Reported measurements

Researchers measured Si3N4 and found that its Young's modulus is 298 GPa.
When Si (film, polycrystalline, 920 nm thick, LPCVD) is measured, the Young's modulus is 100 GPa.
Researchers measured Si (film, polycrystalline LPCVD film, annealed at 1000 C) and found that its Young's modulus is 163 GPa.
Researchers measured Fe (bcc) and found that its Young's modulus is 215.5 GPa.
Researchers measured Al2O3 (ceramic, 99.5% alumina, sintered, not fully dense) and found that its Young's modulus is 359 GPa.
When Zn (P63/mmc, hcp) is measured, the Young's modulus is 92 GPa.
Researchers measured Si3N4 (ceramic, sintered, 1473 K) and found that its Young's modulus is 250 GPa.
Researchers measured Cu0.683Ni0.317 (polycrystal, 298 K) and found that its Young's modulus is 144 GPa.
Researchers measured (ZrO2)0.97(Y2O3)0.03 (ceramic, tetragonal, hot isostatically pressed 3Y-TZP) and found that its Young's modulus is 210 GPa.
Researchers measured Y0.214Zr0.786O1.893 (cubic, 20 wt% Y2O3) and found that its Young's modulus is 233 GPa.
Researchers measured SiC (ceramic, pressureless sintered, 3.14 g/cm3) and found that its Young's modulus is 420 GPa.
Researchers measured Ge (along [111], 300 K) and found that its Young's modulus is 155.1 GPa.
When TiN is measured, the Young's modulus is 418 GPa.
Researchers measured Ti (P63/mmc, polycrystal, α, hcp, commercially pure, ASTM Grade 1) and found that its Young's modulus is 103 GPa.
When Pb(Mg0.1933Nb0.3867Ti0.42)O3 (1/s11 at constant field, perpendicular to poling axis) is measured, the Young's modulus is 106 GPa.
When Ta (bcc) is measured, the Young's modulus is 180 GPa.